Measured properties

[experimental] SnO2 (film, 4e+20 carriers per cm³, Sb-doped, spray-deposited, Hall): electron mobility = 17 cm²/(V s)
[experimental] GaAs (film, 1.9e+14 carriers per cm³, n-type epitaxial layer, Hall, 300 K): electron mobility = 7000 cm²/(V s)
[experimental] InSb (impurity concentration 1e18 cm-3, 298 K): electron mobility = 20000 cm²/(V s)
[experimental] CdTe (298 K): electron mobility = 1150 cm²/(V s)